Laboratory data

When Nd6CdGe2S14 is measured, the unit cell is a = 10.154 Å, c = 5.757 Å.
When Ba2Cu5F14 (α) is measured, the unit cell is a = 18.17 Å, b = 6.652 Å, c = 10.328 Å.
When Ir3Zr5 (P6122, Mn5Si3-type superstructure, tripled c) is measured, the unit cell is a = 7.931 Å, c = 17.01 Å.
When CoO (cubic cell) is measured, the unit cell is a = 4.25 Å.
Researchers measured RbI (fcc, 300 K) and found that its unit cell is a = 7.347 Å.
Researchers measured GaNi3 (Pm-3m, ordered Cu3Au type) and found that its unit cell is a = 3.582 Å.
Researchers measured Ne (solid, isotope Ne-20, extrapolated from 2.5 K to 0 K, 0 K) and found that its unit cell is a = 4.464 Å.
When NaNbO3 (powder, R orthorhombic, Pbnm, 680 K) is measured, the unit cell is a = 5.546 Å, b = 5.551 Å, c = 23.523 Å.
When Na3LaSi6O15(H2O)2 (sazhinite-(La)) is measured, the unit cell is a = 7.415 Å, b = 15.515 Å, c = 7.164 Å.
When Ba19In8N7 (cubic) is measured, the unit cell is a = 16.736 Å.
When Ca0.97Na0.03FFeAs (P4/nmm, ZrCuSiAs type) is measured, the unit cell is a = 3.876 Å, c = 8.595 Å.
Researchers measured La (Im-3m, bcc, high-temperature form, above 868 C) and found that its unit cell is a = 4.26 Å.
Researchers measured Cu12As4S13 (tennantite, tetrahedrite type) and found that its unit cell is a = 10.19 Å.
When CdS (P63mc, wurtzite) is measured, the unit cell is a = 4.137 Å, c = 6.717 Å.
When Pt3Hg (Fm-3m, A1) is measured, the unit cell is a = 3.979 Å.
When Hg(SCN)2 is measured, the unit cell is a = 10.94 Å, b = 4.054 Å, c = 6.449 Å.
When NaFeRuO4 (CaFe2O4 type) is measured, the unit cell is a = 9.218 Å, b = 2.956 Å, c = 10.848 Å.
Researchers measured NaAlSiO4 (polycrystal, calcium ferrite type, quenched to ambient pressure, 298 K) and found that its unit cell is c = 2.749 Å.
Researchers measured SnAs (Fm-3m, rock-salt) and found that its unit cell is a = 5.72 Å.
Researchers measured Ni0.84Li2.16N (P6/mmm) and found that its unit cell is a = 3.77 Å, c = 3.52 Å.
When Cu3Si (η'', orthorhombic) is measured, the unit cell is a = 76.76 Å, b = 7 Å, c = 21.94 Å.
When CoZnSnO4 (Fd-3m, spinel) is measured, the unit cell is a = 8.646 Å.
When KCuF3 (powder, tetragonal distorted perovskite, smaller tetragonal cell, 298 K) is measured, the unit cell is a = 4.14 Å, c = 3.92 Å.
Researchers measured Co0.05Mg0.95Al2O4 (Fd-3m, spinel, quenched from 1473 K) and found that its unit cell is a = 8.084 Å.
Researchers measured Rh12As7 (P63/m, Cr12P7 type) and found that its unit cell is a = 9.315 Å, c = 3.659 Å.
When PbBi2Te4 (trigonal) is measured, the unit cell is a = 4.441 Å.
When La2O2Te (tetragonal) is measured, the unit cell is a = 4.12 Å, c = 13.1 Å.
When NaAlSi3O8 (albite) is measured, the unit cell is a = 8.135 Å, b = 12.788 Å, c = 7.154 Å.
Researchers measured CaSiO3 (wollastonite 1A) and found that its unit cell is a = 7.94 Å, b = 7.32 Å, c = 7.063 Å.
Researchers measured TbNi0.75Ga0.25 (α-ITl type) and found that its unit cell is a = 3.74 Å, b = 10.33 Å, c = 4.27 Å.
Researchers measured GeTe (rhombohedral) and found that its unit cell is c = 10.67 Å.
Researchers measured PuO2 (Fm-3m, CaF2 type (C1)) and found that its unit cell is a = 5.39 Å.